{"formula": "VB2 (load 0.3 N, 298 K)", "source": "measured", "microindentation hardness [GPa]": 27.5}
{"formula": "Ru7B3 (298 K)", "source": "measured", "microindentation hardness [GPa]": 11.1}
{"formula": "CrSi (load 0.5 N, 293 K)", "source": "measured", "microindentation hardness [GPa]": 10.05}
{"formula": "NbC", "source": "measured", "microindentation hardness [GPa]": 17.64}